Values from experiment

Q: What activation energy of diffusion has been measured for Si (intrinsic, singly negative vacancy term, for Sb)?
A: 4.1 eV.

Task: give the experimental result for PbSe (doped with 0.5 mol% Ag2Se, for Pb).
Answer: activation energy of diffusion 0.55 eV

Q: What activation energy of diffusion has been measured for CdTe (effective diffusion coefficient, for Cu)?
A: 0.67 eV.

Q: What activation energy of diffusion has been measured for Si (vacuum diffusion, for B, 1373 to 1523 K)?
A: 3.7 eV.

Task: give the experimental result for Si (amorphous, film, hydrogenated a-Si:H, about 20 at% H, from evolution onset versus heating rate, for H, 931 to 977 K).
Answer: activation energy of diffusion 2.8 eV

Q: What activation energy of diffusion has been measured for GaAs (for S, 1173 to 1348 K)?
A: 1.8 eV.

Q: What activation energy of diffusion has been measured for CdTe (saturated Cd pressure, for Cd, 923 to 1173 K)?
A: 2.7 eV.

Task: give the experimental result for SiO2 (amorphous, vitreous, type I vitreous silica, for Na, 443 to 523 K).
Answer: activation energy of diffusion 1.2 eV

Task: give the experimental result for Mg (hcp, for Mg).
Answer: activation energy of diffusion 1.4 eV

Q: What activation energy of diffusion has been measured for Fe (γ, for C)?
A: 1.5 eV.

Q: What activation energy of diffusion has been measured for Fe (γ, for Fe, 1183 to 1663 K)?
A: 3 eV.

Task: give the experimental result for CdS (for Cu, 723 to 1023 K).
Answer: activation energy of diffusion 0.76 eV